composition	linear thermal expansion coefficient (measured) [10⁻⁶/K]
Ru (in the basal plane, 1200 K)	8.8
Pt (approximate, 1073 K)	11
BaB4O7 (ceramic, crystallised from pressed glass powder, 293 to 873 K)	-2.3
TiC	7.6
ZnFe2O4 (spinel, listed for 800 °C)	7
SiO2 (amorphous, film, ion-beam sputtered, annealed at 350 C)	0.55
Fe2(MoO4)3 (orthorhombic, macroscopic bulk value, 773 to 1073 K)	-13
Te (film, polycrystalline, 313 K)	17
HfO2 (monoclinic, along b, 301 to 970 K)	1.3
TiB2 (polycrystal, purity > 98%, 296 K)	7.4
Fe2B (along a, 293 to 1073 K)	12
Al2O3 (ceramic, 99.5% pure, typical value, density 3.87 g/cm3)	6.9